According to lab measurements, Au (sublimation enthalpy to gas) has a cohesive energy of 351 kJ/mol.